formula	unit cell (measured)
CuInP2Se6 (trigonal)	c = 13.34 Å
FeGe (P6/mmm, hexagonal B35 (CoSn type))	a = 5.002 Å, c = 4.055 Å
Na0.79WO3 (powder, x inferred from lattice constant)	a = 3.849 Å
SrZrO3 (Pm-3m, cubic perovskite, high-temperature phase, stable above 1360 K)	a = 4.154 Å
MgCr2O4 (Fd-3m, spinel)	a = 8.334 Å
LiGe2N3 (LiSi2N3 type, orthorhombic)	a = 9.523 Å, b = 5.497 Å, c = 5.041 Å
CuFeS2 (chalcopyrite)	a = 5.299 Å, c = 10.434 Å
U5Ge3 (P63/mcm, Mn5Si3 type)	a = 8.56 Å, c = 5.8 Å
Pb10(AsO4)6F2 (apatite)	a = 10.07 Å, c = 7.42 Å
MgSiO3 (clinoenstatite)	a = 9.605 Å, b = 8.813 Å, c = 5.166 Å
NaCaHSiO4 (monoclinic, monoclinic, unique axis c)	a = 5.71 Å, b = 5.45 Å, c = 7.03 Å
AgPbSbS3 (cubic)	a = 5.787 Å